Researchers measured V (286 to 773 K) and found that its linear thermal expansion coefficient is 9.6 10⁻⁶/K.
Researchers measured ThO2 (Fm-3m, fluorite, 293 to 1173 K) and found that its linear thermal expansion coefficient is 9.1 10⁻⁶/K.
When PbTe (powder, smoothed fit to measured a(T), 300 K) is measured, the linear thermal expansion coefficient is 20 10⁻⁶/K.
Researchers measured MgF2 (listed for 500 C comparison) and found that its linear thermal expansion coefficient is 10 10⁻⁶/K.
When Mo is measured, the linear thermal expansion coefficient is 5.4 10⁻⁶/K.
Researchers measured Y2.7Yb0.3Al5O12 (Ia-3d, garnet, 10 at% Yb-doped) and found that its linear thermal expansion coefficient is 8.2 10⁻⁶/K.
Researchers measured Te (in the basal plane, 288 to 343 K) and found that its linear thermal expansion coefficient is 28 10⁻⁶/K.
When RbCl (293 to 463 K) is measured, the linear thermal expansion coefficient is 38 10⁻⁶/K.
Researchers measured RbH2AsO4 (mean from transition temperature to 25 C, along c, 110 to 298 K) and found that its linear thermal expansion coefficient is 47 10⁻⁶/K.
Researchers measured Pu (I4/mmm, delta prime, body-centered tetragonal, high-temperature phase, not at room temperature) and found that its linear thermal expansion coefficient is -66 10⁻⁶/K.
When SiC (fiber) is measured, the linear thermal expansion coefficient is 5 10⁻⁶/K.
When Ca10(PO4)6(OH)2 (hydroxyapatite, prepared at 900 °C, along c, 293 to 1173 K) is measured, the linear thermal expansion coefficient is 13 10⁻⁶/K.
When CdS (300 K) is measured, the linear thermal expansion coefficient is 4 10⁻⁶/K.
When Zr (P63/mmc, α (hcp), along c, 300 K) is measured, the linear thermal expansion coefficient is 7.4 10⁻⁶/K.
When Sb (in the basal plane, 313 K) is measured, the linear thermal expansion coefficient is 8.8 10⁻⁶/K.
Researchers measured MgO (300 K) and found that its linear thermal expansion coefficient is 10 10⁻⁶/K.